Measured properties

- ThO2 (1500 K): thermal conductivity (lab-measured) 2 W/(m K)
- Al2O3 (smoothed by polynomial fit in temperature, 298 K): thermal conductivity (lab-measured) 39 W/(m K)